Measured properties

Experiment gives Pr2PbSe4 (cubic) a density of 7.4 g/cm³.

Experiments find that Ag6SnS4Br2 (orthorhombic, calculated from X-ray cell) has a density of 5.7 g/cm³.

Experiment gives KAlSi3O8 (orthoclase, natural moonstone) a density of 2.6 g/cm³.

Experiment gives Bi4(GeO4)3 (cubic) a density of 7.1 g/cm³.

Experiment gives Al2O3 (Saphikon fibre) a density of 4 g/cm³.

Experiment gives Pb3P2S8 (cubic) a density of 4.8 g/cm³.

Experiment gives As (rounded value, 298 K) a density of 5.7 g/cm³.

Experiment gives Ca3(PO4)2 (298 K) a density of 3.1 g/cm³.

Experiments find that LiMn0.5Ni0.5O2 has a density of 4.7 g/cm³.

Experiment gives Rb2O (cubic, 298 K) a density of 4 g/cm³.

Experiments find that ThSi2 (tetragonal) has a density of 7.8 g/cm³.

Experiments find that BaCo2Fe16O27 (W-type hexagonal ferrite) has a density of 5.3 g/cm³.

Experiments find that Bi4Se2S (R-3m, laitakarite) has a density of 8.3 g/cm³.

Experiment gives Mg3B2O6 (kotoite, given as specific gravity) a density of 3 g/cm³.

Experiments find that Pd2SnCu (cabriite) has a density of 11 g/cm³.

Experiments find that Be (wire) has a density of 1.8 g/cm³.

Experiments find that Fe0.78Ni0.19Co0.03Sb1.71As0.26Te0.03 (seinäjokite, calculated from cell) has a density of 7.9 g/cm³.

Experiments find that (NH4)2TeCl6 (Fm-3m, K2PtCl6 type, 293 K) has a density of 2.4 g/cm³.

Experiments find that CaMn(SiO3)2(OH)(H2O)2 (ruizite) has a density of 2.9 g/cm³.

Experiment gives CuSeO3(H2O)2 (chalcomenite) a density of 3.4 g/cm³.

Experiment gives S (yellow) a density of 2 g/cm³.

Experiment gives Np2S3 (orthorhombic) a density of 8.9 g/cm³.

Experiments find that TiO2 (theoretical density) has a density of 4.2 g/cm³.

Experiments find that Na21Mg(SO4)10Cl3 (d'ansite, natural) has a density of 2.6 g/cm³.